{"formula": "CdTe (F-43m, zincblende)", "source": "measured", "exciton binding energy [meV]": 11}
{"formula": "GaAs (bulk, n = 1 exciton)", "source": "measured", "exciton binding energy [meV]": 4.2}
{"formula": "SiC (R3m, 15R)", "source": "measured", "exciton binding energy [meV]": 40}
{"formula": "AlN (P63mc, film, wurtzite, c-plane film on sapphire, from fit of ordinary dielectric function, 295 K)", "source": "measured", "exciton binding energy [meV]": 59}
{"formula": "GaP (free exciton)", "source": "measured", "exciton binding energy [meV]": 18}
{"formula": "CuCl (free exciton)", "source": "measured", "exciton binding energy [meV]": 190}
{"formula": "WSe2 (monolayer, on epitaxial graphene)", "source": "measured", "exciton binding energy [meV]": 220}
{"formula": "AlN (P63mc, wurtzite)", "source": "measured", "exciton binding energy [meV]": 58}
{"formula": "TiO2 (P42/mnm, rutile)", "source": "measured", "exciton binding energy [meV]": 4}
{"formula": "GaP (F-43m, zincblende)", "source": "measured", "exciton binding energy [meV]": 22}
{"formula": "CdTe (direct exciton)", "source": "measured", "exciton binding energy [meV]": 10}
{"formula": "GaN (P63mc, wurtzite)", "source": "measured", "exciton binding energy [meV]": 28}